Reported measurements

Measurements on ZnO (at 546 nm, zincite) yield a reflectance of 11.8 %.
Measurements on MnOOH (manganite, visible light) yield a reflectance of 18 %.
By experiment, one obtains for NiAsS (at 546 nm, gersdorffite, natural mineral, polished section) a reflectance of 45.6 %.
Measurements on Cu3SbSe4 (I-42m, at 640 nm, permingeatite, R2, polished section of natural mineral) yield a reflectance of 26.5 %.